[experimental] Pa (alpha, body-centred tetragonal): density = 15.37 g/cm³
[experimental] CuTlS2 (I-42d, chalcopyrite): density = 6.07 g/cm³
[experimental] Cu2ZnSnS4 (I-42m, powder, kesterite, measured density, not X-ray): density = 4.54 g/cm³
[experimental] Sm2Si2O7 (type A (tetragonal), 293 K): density = 5.67 g/cm³
[experimental] NiSO4(H2O)7 (orthorhombic, 298 K): density = 1.948 g/cm³
[experimental] Sr(Sr0.5U0.5)O3 (perovskite, from unit-cell volume): density = 6.128 g/cm³
[experimental] Sn (tetragonal, 293 K): density = 7.3 g/cm³
[experimental] Sn (printed as specific gravity): density = 7.31 g/cm³
[experimental] TiO2 (I41/amd, anatase, 299 K): density = 3.899 g/cm³
[experimental] MnSiF6(H2O)6 (hexagonal): density = 1.903 g/cm³
[experimental] LiFePO4 (olivine): density = 3.6 g/cm³
[experimental] Am2O3 (body-centred cubic): density = 10.573 g/cm³
[experimental] Ca3Mg3(UO2)2(CO3)6(OH)4(H2O)18 (rabbittite): density = 2.6 g/cm³
[experimental] Na0.72Li0.24Mn0.76O2 (P2, theoretical (crystallographic) density): density = 3.73 g/cm³
[experimental] SiO2 (quartz, approximate average specific gravity of gem material): density = 2.65 g/cm³
[experimental] B28N (tetragonal, I-tetragonal boron type): density = 2.46 g/cm³